Experimental results

Experiments find that DyBa2Cu3O7 (orthorhombic YBa2Cu3O7 type, resistive midpoint, oxygen content 7-y) has a superconducting temperature of 92.7 K.
Experiment gives LuAu (Pm-3m, CsCl type) a superconducting temperature of 0.37 K.
Experiments find that Sn1.2Mo6S8 (Chevrel phase) has a superconducting temperature of 10.4 K.
Experiments find that NbO has a superconducting temperature of 1.5 K.
Experiment gives Mo0.2Ru0.8 (P63/mmc, A3) a superconducting temperature of 1.66 K.
Experiment gives Pd0.70Ag0.30H0.85 a superconducting temperature of 15 K.
Experiment gives YBa2Cu3O7 (ceramic, intragrain, after annealing in 250 bar oxygen, oxygen content 7-delta) a superconducting temperature of 92.3 K.
Experiments find that B4NdRh4 (CeCo4B4 type (tP18)) has a superconducting temperature of 5.3 K.
Experiments find that PdSn2 has a superconducting temperature of 3.34 K.
Experiment gives Ca0.85La0.15FeAs2 (112 type, monoclinic) a superconducting temperature of 35 K.
Experiments find that FeTe0.5Se0.5 (nominal optimal doping, approximate composition) has a superconducting temperature of 14.5 K.
Experiments find that Be (film, film produced below 10 K) has a superconducting temperature of 9 K.
Experiments find that Hg (β, bct) has a superconducting temperature of 3.949 K.
Experiments find that La1.85Sr0.15Cu0.985Zn0.015O4 (ceramic, T-phase (K2NiF4 type), resistive midpoint, oxygen content 4-y) has a superconducting temperature of 22.7 K.
Experiment gives Al (nominal value) a superconducting temperature of 1.18 K.
Experiment gives Bi2CaSr2Cu2O8 (approximate maximum value) a superconducting temperature of 92 K.
Experiment gives Bi2Sr2Ca4Cu5O14 (film, n = 5, zero resistance, oxygen content nominal) a superconducting temperature of 30 K.
Experiments find that HoBa2Cu3O7 (ceramic, orthorhombic 123 structure, approximate onset, sample aged 3 days) has a superconducting temperature of 93 K.
Experiments find that Cu42Zr58 (amorphous, film, sputtered amorphous alloy) has a superconducting temperature of 1.52 K.
Experiment gives FeSe (monolayer, single-layer film on SrTiO3 substrate, approximate, for SrTiO3) a superconducting temperature of 65 K.
Experiments find that BiAu2 (Fd-3m, C15) has a superconducting temperature of 1.84 K.
Experiments find that URhGe (Pnma, TiNiSi type) has a superconducting temperature of 0.3 K.
Experiments find that Cu3.6Mo6S8 (R-3, Chevrel phase) has a superconducting temperature of 6.4 K.
Experiments find that PdTe2.1 (P-3m1, C6) has a superconducting temperature of 1.89 K.
Experiment gives Ir a superconducting temperature of 0.112 K.
Experiment gives Bi2Sr2CaCu2O8 (film, Bi-2212, resistive onset, zero resistance at 74 K, sputtered film annealed in O2) a superconducting temperature of 85 K.
Experiments find that Eu0.7Na0.3Fe2As2 has a superconducting temperature of 34.7 K.
Experiments find that Bi2Sr2CuO6 (film, underdoped, hole doping about 0.08-0.09, broad transition (±6.5 K)) has a superconducting temperature of 17.5 K.
Experiment gives AgMo6Se8 (R-3, Chevrel phase, rhombohedral) a superconducting temperature of 5.8 K.
Experiment gives Nb2Ru3 a superconducting temperature of 1.2 K.
Experiments find that Cu1.8Mo6S8 (Chevrel (PbMo6S8 type)) has a superconducting temperature of 10.8 K.
Experiment gives Pd0.84Au0.16H0.9 (optimum H content) a superconducting temperature of 13.6 K.